Measured properties

As measured, DyBa2Cu3O6.82 (orthorhombic, resistive midpoint, as grown in O2) is found to have a superconducting temperature of 92.7 K.
Hg (β) was studied experimentally, and its superconducting temperature equals 4 K.
As measured, TaC0.83 (disordered carbon vacancies) is found to have a superconducting temperature of 1.5 K.
As measured, N0.19Nb is found to have a superconducting temperature of 5.72 K.
As measured, B2OsSc (Pnma, oP16 (B2LuRu type)) is found to have a superconducting temperature of 1.34 K.
Mo0.11W0.11V0.11Re0.34B0.33 (I4/mcm, CuAl2 type) was studied experimentally, and its superconducting temperature equals 4 K.
As measured, Ti2InN is found to have a superconducting temperature of 7.5 K.
Mo1.5Ru1.5B2 (Mo2IrB2 type, upper end of transition, 3.72 to 3.60 K) was studied experimentally, and its superconducting temperature equals 3.72 K.
As measured, In0.27Tl0.73 (Im-3m, bcc) is found to have a superconducting temperature of 3.64 K.
Ag0.73Al0.27 was studied experimentally, and its superconducting temperature equals 0.1 K.
BaPb0.75Bi0.25O3 (E21, cubic perovskite, approximate) was studied experimentally, and its superconducting temperature equals 12 K.
As measured, YBa0.6Sr1.4Cu3O7 (123) is found to have a superconducting temperature of 78 K.
YBa2Cu3O7 (slightly oxygen deficient, O7-δ) was studied experimentally, and its superconducting temperature equals 92 K.
Pb (zero field) was studied experimentally, and its superconducting temperature equals 7.2001 K.
As measured, Li3Ca2C6 is found to have a superconducting temperature of 11.15 K.
As measured, YBa2Cu3O7 is found to have a superconducting temperature of 92 K.